Experimental results

SiO2 (amorphous, Type IV, dry synthetic, 273 to 573 K) by measurement -> thermal conductivity 1.38 W/(m K)
Ge (cubic, 500 K) by measurement -> thermal conductivity 33.8 W/(m K)
Sn by measurement -> thermal conductivity 58.6 W/(m K)
LuVO4 (I41/amd, undoped, approximate literature average, along c) by measurement -> thermal conductivity 8 W/(m K)
Ni (273 K) by measurement -> thermal conductivity 92.2 W/(m K)
Ni0.78Cr0.22 (80 Ni, 20 Cr, taken as weight percent, 373 K) by measurement -> thermal conductivity 13.8 W/(m K)
Ga (alpha, along c, 293 K) by measurement -> thermal conductivity 40.8 W/(m K)
Be (973 K) by measurement -> thermal conductivity 93 W/(m K)
Cu (273 to 373 K) by measurement -> thermal conductivity 368 W/(m K)
C (diamond, 13C isotope) by measurement -> thermal conductivity 2300 W/(m K)
Cu (Fm-3m, fcc, 293 K) by measurement -> thermal conductivity 391 W/(m K)
CaO (ceramic, 8.75% porosity, 500 K) by measurement -> thermal conductivity 10 W/(m K)
Al (>99.5% purity) by measurement -> thermal conductivity 231 W/(m K)
Se (gray, in the basal plane, 300 K) by measurement -> thermal conductivity 1.31 W/(m K)
BaO (400 K) by measurement -> thermal conductivity 3.1 W/(m K)
W (1673 K) by measurement -> thermal conductivity 108 W/(m K)
Be by measurement -> thermal conductivity 217 W/(m K)
Ti0.95Hf0.05NiSn (F-43m, half-Heusler, lattice part, electronic part subtracted by Wiedemann-Franz, 298 K) by measurement -> thermal conductivity 5.2 W/(m K)
AlN (ceramic, commercial substrate, grade C) by measurement -> thermal conductivity 170 W/(m K)
SiC (ceramic, typical value) by measurement -> thermal conductivity 100 W/(m K)
CaCO3 (R-3c, polycrystal, calcite, mineral aggregate, average over orientations, 298 K) by measurement -> thermal conductivity 3.57 W/(m K)
U (366 K) by measurement -> thermal conductivity 27.35 W/(m K)
MgO (ceramic, bulk density 3.21 g/cm3, not fully dense, 422 K) by measurement -> thermal conductivity 27.7 W/(m K)
La (polycrystal, 80 K) by measurement -> thermal conductivity 9.4 W/(m K)
BN (ceramic, hexagonal, hot-pressed, perpendicular to pressing, 1273 K) by measurement -> thermal conductivity 26.8 W/(m K)
Pt0.9Ir0.1 (273 K) by measurement -> thermal conductivity 29 W/(m K)
W (300 K) by measurement -> thermal conductivity 172 W/(m K)
CaCO3 (298 K) by measurement -> thermal conductivity 4.33 W/(m K)
Au (gold foil) by measurement -> thermal conductivity 315 W/(m K)
B4C (ceramic, 11B-enriched, 97% dense, 360 K) by measurement -> thermal conductivity 13 W/(m K)
Y3Al5O12 (Ia-3d, doped with 2% Yb, 300 K) by measurement -> thermal conductivity 8.6 W/(m K)
SiO2 (amorphous, fused silica, 200 K) by measurement -> thermal conductivity 1.12 W/(m K)